When KCl0.715Br0.285 (5.2 K) is measured, the thermal conductivity is 0.39 W/(cm K).

When Fe (99.998+% pure, 1000 K) is measured, the thermal conductivity is 0.33 W/(cm K).

Researchers measured U0.926Y0.074O2 (ceramic, 95.3% dense, 771.2 K) and found that its thermal conductivity is 0.037 W/(cm K).

Researchers measured NaI (Fm-3m, rocksalt, 298 K) and found that its thermal conductivity is 0.018 W/(cm K).

Researchers measured Sn (293 K) and found that its thermal conductivity is 0.64 W/(cm K).

Researchers measured BeO (ceramic, 99 wt% BeO) and found that its thermal conductivity is 2.5 W/(cm K).

When ZrH1.5 (delta (fcc), 985.7 K) is measured, the thermal conductivity is 0.15 W/(cm K).

When KI (Fm-3m, rocksalt, 298 K) is measured, the thermal conductivity is 0.026 W/(cm K).

When C (Fd-3m, diamond, isotopically enriched, 99.93% C-12, 298 K) is measured, the thermal conductivity is 33 W/(cm K).

Researchers measured Cd (polycrystal, 298.2 K) and found that its thermal conductivity is 0.97 W/(cm K).

When Cd (273 K) is measured, the thermal conductivity is 1.1 W/(cm K).

Researchers measured Mn15Si26 (573 K) and found that its thermal conductivity is 0.04 W/(cm K).

Researchers measured LaB6 (ceramic, hot-pressed, 92.2% dense, 2000 K) and found that its thermal conductivity is 0.4 W/(cm K).

Researchers measured Zn (purity at least 99.9%, 10 K) and found that its thermal conductivity is 43 W/(cm K).

When Bi (rhombohedral, in the basal plane, 300 K) is measured, the thermal conductivity is 0.092 W/(cm K).

When Cu (fcc, 90 K) is measured, the thermal conductivity is 4.7 W/(cm K).

Researchers measured Se (along c, 373.2 K) and found that its thermal conductivity is 0.048 W/(cm K).

When Y2O3 (93 K) is measured, the thermal conductivity is 1.6 W/(cm K).

When C (Fd-3m, diamond, type IIb, 150 K) is measured, the thermal conductivity is 32 W/(cm K).

When MgB2 (approximate value, 20 K) is measured, the thermal conductivity is 0.068 W/(cm K).

When Y3Al5O12 (garnet) is measured, the thermal conductivity is 0.11 W/(cm K).

When Mg (at least 99.9% pure, 14 K) is measured, the thermal conductivity is 14 W/(cm K).

Researchers measured Ge (Fd-3m, diamond, 300 K) and found that its thermal conductivity is 0.61 W/(cm K).

When Ti (1400 K) is measured, the thermal conductivity is 0.24 W/(cm K).

When Ag (fcc) is measured, the thermal conductivity is 4.2 W/(cm K).

Researchers measured Si (polycrystal, bulk, n-type, resistivity about 0.26 mohm cm, 300 K) and found that its thermal conductivity is 0.41 W/(cm K).

Researchers measured Sn (purity at least 99.9%, 6 K) and found that its thermal conductivity is 76 W/(cm K).

Researchers measured Zr (4.2 K) and found that its thermal conductivity is 0.13 W/(cm K).

Researchers measured ZrC (ceramic, hot-pressed, 6.13 g/cm3, 11.0 wt% C, 873.2 K) and found that its thermal conductivity is 0.32 W/(cm K).

When WC (specimen found cracked after test, 1102.6 K) is measured, the thermal conductivity is 0.42 W/(cm K).

When ZnSb (electrical conductivity 556 S/cm, 298 K) is measured, the thermal conductivity is 0.03 W/(cm K).

Researchers measured NaCl (300 K) and found that its thermal conductivity is 0.058 W/(cm K).